As measured, CoSO4 (β) is found to have a Curie-Weiss temperature of -52 K.

RhMnGe (C22 type) was studied experimentally, and its Curie-Weiss temperature equals 675 K.

RbMg0.18Mn0.82Cl3 was studied experimentally, and its Curie-Weiss temperature equals -140 K.

MgV2O4 (spinel, partial Mg/V site inversion, approximate value) was studied experimentally, and its Curie-Weiss temperature equals -840 K.

As measured, Pr0.2Y0.8Ni2 (Fd-3m, C15 (MgCu2 type)) is found to have a Curie-Weiss temperature of -12 K.

As measured, TmH2 (polycrystal) is found to have a Curie-Weiss temperature of -40 K.

As measured, TbCo2Ge2 (I4/mmm, powder, ThCr2Si2 type) is found to have a Curie-Weiss temperature of -22 K.

As measured, GdBa2Cu3O7 (ceramic, orthorhombic 123, fit above Tc; oxygen content given only as 6+delta) is found to have a Curie-Weiss temperature of -6 K.

As measured, (V0.56Mo0.44)2O5 (Curie-Weiss fit above 15 K) is found to have a Curie-Weiss temperature of -79 K.

DyAlO3 (powder, Curie-Weiss fit, 310 to 603 K) was studied experimentally, and its Curie-Weiss temperature equals -40 K.

As measured, HoCoSi2 (Cmcm, CeNiSi2 type) is found to have a Curie-Weiss temperature of -6 K.

As measured, FeS (P63/mmc, NiAs type) is found to have a Curie-Weiss temperature of -857 K.

Tb2Fe3Si5 (P4/mnc, Sc2Fe3Si5 type) was studied experimentally, and its Curie-Weiss temperature equals 1.8 K.

As measured, HoAl1.92Ni0.08 is found to have a Curie-Weiss temperature of 39 K.

TmVO3 (distorted perovskite, annealed sample) was studied experimentally, and its Curie-Weiss temperature equals -18 K.

As measured, TbH2.01 is found to have a Curie-Weiss temperature of -6 K.

NdN (Fm-3m, NaCl type) was studied experimentally, and its Curie-Weiss temperature equals 20 K.

As measured, ErBa2Cu3O6.82 (orthorhombic, as grown in O2) is found to have a Curie-Weiss temperature of -15 K.

Cr2O3 (R-3c, Al2O3 type) was studied experimentally, and its Curie-Weiss temperature equals -485 K.

As measured, WCl5 (90 to 293 K) is found to have a Curie-Weiss temperature of 13 K.

As measured, NdMn2 (P63/mmc, C14 Laves, Curie-Weiss fit with added temperature-independent term) is found to have a Curie-Weiss temperature of 37 K.

GdN was studied experimentally, and its Curie-Weiss temperature equals 69 K.

As measured, Fe0.8803Si0.1197 (bcc) is found to have a Curie-Weiss temperature of 1031 K.

As measured, LiMg0.5Mn1.5O4 (spinel) is found to have a Curie-Weiss temperature of 45 K.